{"formula": "SeBr4", "source": "measured", "density [g/cm³]": 4.029}